{"formula": "Cr2N (298 K)", "source": "measured", "standard entropy [J/(mol K)]": 64.9}